{"formula": "AgCl (Fm-3m, NaCl type, for Ag, 423 to 623 K)", "source": "lab-measured", "activation energy of diffusion [eV]": 0.89}
{"formula": "Ti0.92Mn0.08 (β, for Mn, 1103 to 1463 K)", "source": "lab-measured", "activation energy of diffusion [eV]": 1.5264}